Measured properties

| formula | resistivity [μΩ cm], lab-measured |
|---|---|
| W2B5 (298 K) | 22 |